Experimental results

Q: What density has been measured for Sr (Im-3m, bcc, 887 K)?
A: 2.52 g/cm³.

Q: What density has been measured for SrI2(H2O)6 (hexagonal, 298 K)?
A: 2.672 g/cm³.

Task: give the experimental result for Tm (293 K).
Answer: density 9.322 g/cm³

Q: What density has been measured for BaFe18O27 (W-type, X-ray density)?
A: 5.31 g/cm³.

Task: give the experimental result for ZrSiO4 (zircon, printed as specific gravity of mineral).
Answer: density 4.7 g/cm³

Task: give the experimental result for CaMg(CO3)2 (R-3, dolomite).
Answer: density 2.868 g/cm³

Task: give the experimental result for KClO3 (printed as specific gravity, 293 K).
Answer: density 2.3 g/cm³

Q: What density has been measured for CaMgB6O8(OH)6(H2O)3 (hydroboracite)?
A: 2.17 g/cm³.

Q: What density has been measured for RbHf2(PO4)3 (directly measured density)?
A: 4.59 g/cm³.

Q: What density has been measured for Cu6TlSe4 (sabatierite, calculated from X-ray cell)?
A: 6.78 g/cm³.

Q: What density has been measured for CdAl2S4 (tetragonal, experimental)?
A: 3.04 g/cm³.

Q: What density has been measured for Al2SiO5 (kyanite, 298 K)?
A: 3.674 g/cm³.

Task: give the experimental result for Li (300 K).
Answer: density 0.542 g/cm³

Task: give the experimental result for BaB2O4 (R3c, β).
Answer: density 3.85 g/cm³

Q: What density has been measured for K2Pb(PO3)4 (I-4, tetragonal)?
A: 3.524 g/cm³.

Task: give the experimental result for As2P2S7.
Answer: density 2.61 g/cm³

Task: give the experimental result for MgCO3 (R-3c, magnesite, from specific gravity).
Answer: density 3 g/cm³

Task: give the experimental result for Si3N4 (α).
Answer: density 3.169 g/cm³

Q: What density has been measured for CaHAsO4 (P-1, weilite)?
A: 3.5 g/cm³.

Q: What density has been measured for FeSO4(H2O)5 (siderotil)?
A: 2.2 g/cm³.

Task: give the experimental result for Cu3YbTe3 (P-3, trigonal).
Answer: density 7.8 g/cm³

Task: give the experimental result for Mo2B (tetragonal).
Answer: density 9.31 g/cm³

Q: What density has been measured for BaMgFe6O11 (R-3m, Y-type hexagonal ferrite)?
A: 5.12 g/cm³.

Task: give the experimental result for H2(UO2)2(AsO4)2(H2O)8 (P4/nmm, trögerite).
Answer: density 3.55 g/cm³

Q: What density has been measured for PbCrO4?
A: 6.02 g/cm³.

Q: What density has been measured for CsI (cubic, Tl-doped scintillator)?
A: 4.52 g/cm³.

Q: What density has been measured for K4MnBr6 (R-3c, powder, K4CdCl6 type, 298 K)?
A: 3.18 g/cm³.

Task: give the experimental result for K3ZrF7 (cubic).
Answer: density 3.123 g/cm³

Task: give the experimental result for LaS2.
Answer: density 4.77 g/cm³

Task: give the experimental result for K3Li2Nb5O15.
Answer: density 4.3 g/cm³

Task: give the experimental result for Ag2HgI4 (powder).
Answer: density 6.08 g/cm³

Task: give the experimental result for Zn12(UO2)Ca(CO3)3(OH)22(H2O)4 (znucalite, calculated from unit cell).
Answer: density 3.09 g/cm³